{"formula": "Pb2P2S6 (monoclinic)", "source": "measured", "monoclinic angle β [°]": 91.515}
{"formula": "Na0.38K0.12Ca1.8Mg5.2Al0.23Si7.8O22(OH)2 (tremolite)", "source": "measured", "monoclinic angle β [°]": 104.79}
{"formula": "NaAl(AsO4)F (durangite)", "source": "measured", "monoclinic angle β [°]": 119.34}
{"formula": "Gd2O2SO4 (powder)", "source": "measured", "monoclinic angle β [°]": 107.34}
{"formula": "Sr(UO2)3(SeO3)2O2(H2O)4", "source": "measured", "monoclinic angle β [°]": 100.54}
{"formula": "Ca4B5Si3O15(OH)5 (bakerite)", "source": "measured", "monoclinic angle β [°]": 90.4}
{"formula": "Ca2Fe5Si8O22(OH)2 (ferro-actinolite, 298 K)", "source": "measured", "monoclinic angle β [°]": 105}
{"formula": "MnCl2(H2O)4 (α, P21/n setting, 298 K)", "source": "measured", "monoclinic angle β [°]": 99.74}
{"formula": "Co3BPO7 (monoclinic)", "source": "measured", "monoclinic angle β [°]": 119.75}
{"formula": "NdB9O13(OH)4(H2O)", "source": "measured", "monoclinic angle β [°]": 90.087}
{"formula": "Ga2S3 (α, monoclinic)", "source": "measured", "monoclinic angle β [°]": 131.08}
{"formula": "RhBi2 (arsenopyrite, 298 K)", "source": "measured", "monoclinic angle β [°]": 118.2}
{"formula": "V3O5 (high-temperature phase, just above the structural transition, 428 K)", "source": "measured", "monoclinic angle β [°]": 109.3}
{"formula": "ErIr3B2 (ErIr3B2 type)", "source": "measured", "monoclinic angle β [°]": 91.3}
{"formula": "HfMo2O8 (monoclinic high-pressure polymorph, metastable, quenched from 2.15 GPa and 560 C)", "source": "measured", "monoclinic angle β [°]": 122.35}
{"formula": "KMnF4 (monoclinic, 298 K)", "source": "measured", "monoclinic angle β [°]": 90.625}